Band gap
- CaBi4Ti4O15: 3.36 eV
- CaBi3: 0 eV